Reported measurements

## LiLu(SO4)2 (Pbcn)
Experimental results
density: 3.52 g/cm³

## K2Cu(SO4)2(H2O)6 (P21/c, cyanochroite, synthetic)
Experimental results
density: 2.224 g/cm³

## NiO (Fm-3m, bunsenite)
Experimental results
density: 6.808 g/cm³

## Bi2Sr2Ca2Cu3O10 (ceramic, Bi2223, maximum density of ceramics, approximate)
Experimental results
density: 6.19 g/cm³

## KFe4(OH)4(AsO4)3(H2O)6 (pharmacosiderite, cubic)
Experimental results
density: 3 g/cm³

## Zr41.2Ti13.8Ni10Cu12.5Be22.5 (amorphous, bulk metallic glass)
Experimental results
density: 6 g/cm³

## PuSn3 (Pm-3m, AuCu3 type, from X-ray cell)
Experimental results
density: 9.96 g/cm³

## Ca(NO2)2(H2O)4 (tetragonal, 273 K)
Experimental results
density: 1.674 g/cm³